Ni (for Ni) | experimental | diffusion prefactor D0 2.22 cm²/s